Measured properties

## Ca6Mn2(SO4)2(CO3)2(OH)12(H2O)24 (P63, at 589 nm, jouravskite, in the basal plane)
Lab-measured results
refractive index: 1.6

## CaWO4 (I41/a, at 475 nm, scheelite, in the basal plane)
Lab-measured results
refractive index: 1.9